RuSb2Te exhibits a band gap of about 1.2 eV.

Another example is Al0.4Ga0.6Sb, with a band gap of 1.16 eV.